Laboratory data

By experiment, one obtains for CsI (Pm-3m, CsCl type, 298 K) a formation enthalpy of -351 kJ/mol.
By experiment, one obtains for Cu0.4Tl4.6Te3 (298 K) a formation enthalpy of -210.5 kJ/mol.
By experiment, one obtains for Pr2O3 (hexagonal, 298 K) a formation enthalpy of -1823.4 kJ/mol.
By experiment, one obtains for KMg3AlSi3O10(OH)2 (phlogopite, Al/Si ordered, 298.15 K) a formation enthalpy of -6246 kJ/mol.
Measurements on ZnSO4(H2O)6 (monoclinic, 298 K) yield a formation enthalpy of -2779 kJ/mol.
By experiment, one obtains for ZnI2 (tetragonal, 298 K) a formation enthalpy of -208.2 kJ/mol.
Measurements on P4O10 yield a formation enthalpy of -3100.6 kJ/mol.
Measurements on Co(OH)2 (pink form, 298 K) yield a formation enthalpy of -539.7 kJ/mol.
Measurements on Ca4Al2(CO3)(OH)12(H2O)5 (298 K) yield a formation enthalpy of -8250 kJ/mol.
Measurements on SrO2 (tetragonal) yield a formation enthalpy of -637 kJ/mol.
By experiment, one obtains for Dy(NO3)3(H2O)4 (tetrahydrate) a formation enthalpy of -2446.4 kJ/mol.
By experiment, one obtains for K2S5O6(H2O)1.5 (Pbcn, orthorhombic, 298 K) a formation enthalpy of -2156.9 kJ/mol.
By experiment, one obtains for Mn2O3 (Ia-3, bixbyite (D5_3), 298 K) a formation enthalpy of -959 kJ/mol.
Measurements on MnO (298 K) yield a formation enthalpy of -384.8 kJ/mol.
By experiment, one obtains for CdO (298 K) a formation enthalpy of -270 kJ/mol.
Measurements on Mg2SiO4 (Pnma, forsterite, 298 K) yield a formation enthalpy of -2174 kJ/mol.
Measurements on KCN (298 K) yield a formation enthalpy of -112.5 kJ/mol.
Measurements on Mo3Si (cubic, 298 K) yield a formation enthalpy of -116.3 kJ/mol.
Measurements on TiO2 (amorphous, 298 K) yield a formation enthalpy of -900.2 kJ/mol.
By experiment, one obtains for CaAl2Si3O10(H2O)3 (scolecite, 298 K) a formation enthalpy of -6063.1 kJ/mol.
Measurements on CoP3 (relative to white phosphorus, 298 K) yield a formation enthalpy of -204.7 kJ/mol.
Measurements on RbF (298 K) yield a formation enthalpy of -549.1 kJ/mol.
By experiment, one obtains for K2Np2O7 (298.15 K) a formation enthalpy of -2932 kJ/mol.
By experiment, one obtains for Ag2C2 a formation enthalpy of 350.79 kJ/mol.